composition	interstitial migration energy (lab-measured) [eV]
AgBr (migration enthalpy, for Ag)	0.278
Ni (Fm-3m, fcc, for He)	0.35